Experimental results

| compound | Abbe number, measured |
|---|---|
| SiO2 (amorphous, fused silica) | 68 |
| C (Fd-3m, diamond, d line) | 55 |
| TiO2 (P42/mnm, rutile, along c) | 9.1 |
| KCl (sylvite, 293 K) | 44 |
| ZnSe (infrared Abbe number, 8-12 um band) | 58 |
| LiF (cubic) | 99 |
| SiO2 (quartz, along c, 293 K) | 69 |